Measured properties

Task: give the experimental result for HgBa2Ca4Cu5O12 (Hg-1245, onset, annealed in oxygen flow, underdoped, unspecified excess oxygen).
Answer: superconducting temperature 106 K

Task: give the experimental result for W3P.
Answer: superconducting temperature 2.3 K

Task: give the experimental result for In (zero field).
Answer: superconducting temperature 3.4 K

Q: What superconducting temperature has been measured for Ba (film, thin film, usually condensed at low temperature)?
A: 3 K.

Q: What superconducting temperature has been measured for NbN0.6C0.6 (film, dual ion beam sputtered, 100 eV beam)?
A: 13 K.

Q: What superconducting temperature has been measured for Bi2Sr2CaCu2O8.168 (film, 2.3e+21 carriers per cm³, overdoped; oxygen content inferred from Tc)?
A: 88 K.

Q: What superconducting temperature has been measured for FeS (P4/nmm, anti-PbO type)?
A: 4.5 K.

Q: What superconducting temperature has been measured for Tl1.5Ba2Ca2Cu3O9.5 (film, random Tl-1223/2223 intergrowth, zero resistance, x about 0.5, granular film on YSZ)?
A: 101 K.

Task: give the experimental result for Nb41.25Ta13.75Rh45 (amorphous, onset, metallic glass).
Answer: superconducting temperature 4.4 K

Q: What superconducting temperature has been measured for Ta0.35Nb0.35Zr0.1Hf0.1Ti0.1 (bcc)?
A: 8 K.

Task: give the experimental result for Tl2Ca2Ba2Cu3O10.
Answer: superconducting temperature 128 K

Task: give the experimental result for BiNb3 (Pm-3n, A15, listed as high pressure and temperature (preparation)).
Answer: superconducting temperature 3 K

Q: What superconducting temperature has been measured for Si2Th (P6/mmm, β, C32)?
A: 2.4 K.

Q: What superconducting temperature has been measured for FeSe (monolayer, pairing temperature from gap closing, unrotated strained domains on Nb:BaTiO3/KTaO3, electron-doped 0.12 e/Fe)?
A: 75 K.

Q: What superconducting temperature has been measured for Bi2Sr2Ca2Cu3O10 (Bi-2223, maximum Tc)?
A: 110 K.

Task: give the experimental result for Ca3Ir4Ge13 (Pr3Rh4Sn13 type, cP40).
Answer: superconducting temperature 1.7 K

Q: What superconducting temperature has been measured for TlBa2Ca2Cu3O9?
A: 120 K.

Q: What superconducting temperature has been measured for YBa2Cu3O6.72?
A: 67 K.

Q: What superconducting temperature has been measured for In (zero-disorder value)?
A: 3.4 K.

Q: What superconducting temperature has been measured for La1.8Sr0.2CuO4 (I4/mmm)?
A: 36 K.

Task: give the experimental result for YBa2Cu3O7 (1-2-3).
Answer: superconducting temperature 91 K

Q: What superconducting temperature has been measured for Rb3C60 (face-centred cubic fulleride)?
A: 30 K.

Task: give the experimental result for Zr0.92Rh0.08 (β-Zr).
Answer: superconducting temperature 9.6 K

Task: give the experimental result for Nb.
Answer: superconducting temperature 9.3 K

Task: give the experimental result for Sr0.7La0.3Fe2As2 (I4/mmm, film, ThCr2Si2 type, metastable).
Answer: superconducting temperature 22 K

Task: give the experimental result for Th.
Answer: superconducting temperature 1.3 K

Q: What superconducting temperature has been measured for Hg (α, zero-resistance value)?
A: 4.2 K.

Task: give the experimental result for YBa2Cu3O7 (film, approximate; c-axis film on SrRuO3 layer; oxygen slightly deficient).
Answer: superconducting temperature 91 K

Q: What superconducting temperature has been measured for VRe3?
A: 6.3 K.

Task: give the experimental result for Tl2Ba2CuO6 (Tl-2201, overdoped).
Answer: superconducting temperature 25 K

Q: What superconducting temperature has been measured for GeMo3 (Pm-3n, A15)?
A: 1.4 K.

Task: give the experimental result for Mo6Pb0.9S7.5 (Mo6PbS8 type).
Answer: superconducting temperature 15 K